Measured properties

Ag (high-angle boundary) | experimental | grain-boundary energy 0.4 J/m²
Ag (fcc, twin boundary) | experimental | grain-boundary energy 0.008 J/m²
Ag (random high-angle boundary, 1223 K) | experimental | grain-boundary energy 0.375 J/m²
Ni (polycrystal, high-angle, 1643 K) | experimental | grain-boundary energy 0.93 J/m²